Reported measurements

## Al2O3 (ceramic, typical technical grade)
Lab-measured results
Young's modulus: 363 GPa

## Si (film, (100)-oriented SOI device layer, in-plane, 295 K)
Lab-measured results
Young's modulus: 129 GPa

## Li (bcc)
Lab-measured results
Young's modulus: 11.7 GPa

## MgAl2O4 (spinel, derived from single-crystal elastic compliances, along [111])
Lab-measured results
Young's modulus: 364.5 GPa

## ZnO (bulk reference value, conventional grain size)
Lab-measured results
Young's modulus: 123.5 GPa

## Si3N4 (ceramic, hot isostatically pressed, mean over range, 300 to 1260 K)
Lab-measured results
Young's modulus: 310 GPa

## CaMoO4
Lab-measured results
Young's modulus: 103 GPa

## U (polycrystal, extruded in γ phase, tested at room temperature, 298 K)
Lab-measured results
Young's modulus: 205 GPa

## SiC (ceramic, hot isostatically pressed, >99.5% SiC, zero porosity, guideline value)
Lab-measured results
Young's modulus: 450 GPa

## SiC (polycrystal, CVD material, 1210 K)
Lab-measured results
Young's modulus: 370 GPa

## Al3Ni2
Lab-measured results
Young's modulus: 224 GPa

## C (diamond, typical average value, 298 K)
Lab-measured results
Young's modulus: 1035 GPa

## Fe77.5Si10B12.5 (amorphous, melt-spun wire)
Lab-measured results
Young's modulus: 164 GPa

## ZnO (1/s11 at constant electric field, along a)
Lab-measured results
Young's modulus: 127 GPa

## Au
Lab-measured results
Young's modulus: 74.5 GPa

## Y (P63/mmc, hcp)
Lab-measured results
Young's modulus: 66.29 GPa

## Pb3MgNb2O9 (unpoled, 296 K)
Lab-measured results
Young's modulus: 111 GPa

## Si (film, polycrystalline film, 1.5 um thick)
Lab-measured results
Young's modulus: 136 GPa

## Fe (filament)
Lab-measured results
Young's modulus: 210 GPa

## Mg (polycrystal)
Lab-measured results
Young's modulus: 44.82 GPa

## SiC (α, whisker, along its axis)
Lab-measured results
Young's modulus: 485 GPa

## Ta (polycrystal, annealed sheet, 200 K)
Lab-measured results
Young's modulus: 195 GPa

## Ti (polycrystal, commercially pure, sintered, about 2% porosity)
Lab-measured results
Young's modulus: 95 GPa

## Be (I-70A commercial grade)
Lab-measured results
Young's modulus: 289 GPa